Si (amorphous) by measurement -> Poisson's ratio 0.25
KBr (adiabatic, Hill average of single-crystal elastic constants, 298 K) by measurement -> Poisson's ratio 0.276
CaCO3 (R-3c, calcite) by measurement -> Poisson's ratio 0.29
Dy (P63/mmc, hcp) by measurement -> Poisson's ratio 0.24
Cu (approximate) by measurement -> Poisson's ratio 0.32
AlN (ceramic, sintered, 4-6 um grains, 1-2% voids) by measurement -> Poisson's ratio 0.237
Be (polycrystal, grade I-701-H) by measurement -> Poisson's ratio 0.043
Cd (from measured elastic constants, load along c, along c) by measurement -> Poisson's ratio 0.26
Ag (pure, annealed) by measurement -> Poisson's ratio 0.37
SiO2 (amorphous) by measurement -> Poisson's ratio 0.162
Cu (polycrystal, rolled then annealed) by measurement -> Poisson's ratio 0.33
Mn (complex cubic) by measurement -> Poisson's ratio 0.24